Values from experiment

[experimental] Pt (wire, 290 K): density = 21.4 g/cm³
[experimental] BaY2F8: density = 4.97 g/cm³
[experimental] NaAlSi3O8 (low albite, synthetic, 98.8% Ab): density = 2.627 g/cm³
[experimental] LiCoO2 (layered): density = 5.05 g/cm³
[experimental] AgI (iodyrite (α), hexagonal, 303 K): density = 5.683 g/cm³
[experimental] CaCu (Pnma, α): density = 3.52 g/cm³
[experimental] Pd (Fm-3m, native mineral): density = 11.9 g/cm³
[experimental] RbI: density = 3.554 g/cm³
[experimental] SiO2 (quartz, rock crystal, unheated, 298 K): density = 2.65 g/cm³
[experimental] LaNi4.7Al0.3: density = 8 g/cm³
[experimental] Ru (approximate, 293 K): density = 12.4 g/cm³
[experimental] ZnCO3 (hexagonal): density = 4.4 g/cm³
[experimental] As2O3 (Fd-3m, arsenolite, 298 K): density = 3.86 g/cm³
[experimental] Ca2(UO2)3(PO4)2(OH)4(H2O)4 (phurcalite): density = 4.03 g/cm³
[experimental] CaAl3(PO4)2(OH)5(H2O) (R-3m, crandallite, calculated from cell): density = 2.997 g/cm³
[experimental] Mg3N2 (298 K): density = 2.71 g/cm³
[experimental] Pb4As2S7 (jordanite, 298 K): density = 6.339 g/cm³
[experimental] Hg3S2SiF6 (α, orthorhombic, experimental density): density = 6.57 g/cm³
[experimental] TiO2 (P42/mnm, powder, rutile, white pigment, printed as relative density): density = 4.2 g/cm³
[experimental] Mg3Mn3B2O10 (pinakiolite, natural mineral, minor Fe, Ca, Pb): density = 3.88 g/cm³
[experimental] USi (orthorhombic, theoretical density): density = 10.4 g/cm³
[experimental] ZrC (Fm-3m, B1): density = 6.46 g/cm³
[experimental] TlCr(SO4)2(H2O)12: density = 2.394 g/cm³
[experimental] KTeF5 (Pbcm): density = 3.57 g/cm³
[experimental] Zn2(OH)AsO4(H2O) (P21/c, legrandite, calculated from X-ray cell): density = 4.015 g/cm³
[experimental] Nd3B2N4 (orthorhombic): density = 7.15 g/cm³
[experimental] InAs: density = 5.67 g/cm³
[experimental] Ba2Ce(CO3)3F (P21/m, kukharenkoite-(Ce)): density = 4.7 g/cm³
[experimental] Na2SO4(H2O)10 (mirabilite, specific gravity): density = 1.46 g/cm³
[experimental] BaSi2 (Pnma, orthorhombic BaSi2 type): density = 3.54 g/cm³
[experimental] Ca3(AsO4)2(H2O)10 (P-1, rauenthalite, measured specific gravity): density = 2.36 g/cm³
[experimental] Ru2Si3 (tetragonal): density = 6.93 g/cm³